Experimental results

In the laboratory, Dy (for Dy) shows an effective paramagnetic moment of 11 μB.
In the laboratory, Rb2VF6 (room temperature value, for V, 298 K) shows an effective paramagnetic moment of 2 μB.
In the laboratory, Fe3W3C (Fd-3m, polycrystal, eta-carbide type, Curie-Weiss fit at high temperatures, for Fe) shows an effective paramagnetic moment of 0.85 μB.
According to lab measurements, EuRh2Si2 (for Eu) has an effective paramagnetic moment of 7.2 μB.